{"formula": "LuCrB4 (298 K)", "source": "lab-measured", "unit cell": "c = 3.41 Å"}
{"formula": "CrSe1.15 (P63/mmc, powder, NiAs type, Se-rich phase limit, about 53.5 at.% Se)", "source": "lab-measured", "unit cell": "a = 3.68 Å, c = 6 Å"}